AgPbBiTe3 exhibits a band gap of 0.28 eV. ZnTe possesses a band gap of around 2.26 eV.